Reported measurements

According to lab measurements, Ba4.2Nd9.2Ti18O54 (ceramic, microwave frequency) has a static permittivity of 88.
In the laboratory, NH4H2AsO4 (KH2PO4 type, clamped (constant strain), along c) shows a static permittivity of 13.
In the laboratory, SiO2 (quartz, constant stress, 33 component as printed) shows a static permittivity of 5.
According to lab measurements, Ba3ZnNb2O9 (ceramic, complex perovskite, microwave, about 10 GHz, single-phase) has a static permittivity of 41.
In the laboratory, Al2O3 (R-3c, sapphire, 1 kHz to 1 GHz, along c, 298 K) shows a static permittivity of 11.5.
According to lab measurements, SrLaAlO4 (I4/mmm, tetragonal, at 1 MHz) has a static permittivity of 17.
According to lab measurements, NaNO3 (static or low frequency) has a static permittivity of 5.18.
According to lab measurements, PbWO4 (at 1.59 kHz, in the basal plane, 297.5 K) has a static permittivity of 23.6.
In the laboratory, PbZr0.53Ti0.47O3 (film, perovskite, approximate, sol-gel film on platinized Si, no excess PbO, fired at 750 C) shows a static permittivity of 1200.
In the laboratory, Mg2Al4Si5O18 (cordierite, at 1 MHz, 298 K) shows a static permittivity of 5.
In the laboratory, LiNbO3 (unclamped, congruent, 2 mol% ZrO2, along c, 298 K) shows a static permittivity of 29.
In the laboratory, Ba(Mg0.3183Ta0.67)O3 (ceramic, microwave frequency, nominal Mg-deficient composition) shows a static permittivity of 25.1.